For tin(IV) selenide, the band gap is 1.0 eV.

The conduction band of dicalcium stannide (Ca2Sn) lies approximately 0.9 eV above its valence band.